Reported measurements

Experiments find that Co (P63/mmc, hcp) has a heat capacity of 25.9 J/(mol K).
Experiment gives Fe (293 K) a heat capacity of 26.9 J/(mol K).